formula, source, unit cell
NiSO4, measured, "a = 5.166 Å, b = 7.846 Å, c = 6.362 Å"
"Yb2S3 (R-3c, E-type (α-Al2O3 type))", measured, "a = 6.748 Å, c = 18.191 Å"
Sm4Si2O7N2, measured, "a = 7.75 Å, b = 10.6 Å, c = 10.99 Å"
"NbC (fcc, pyrolytic deposit)", measured, a = 4.46 Å